Values from experiment

Researchers measured Al (fcc, atomization enthalpy at 298 K, 298 K) and found that its cohesive energy is 324.3 kJ/mol.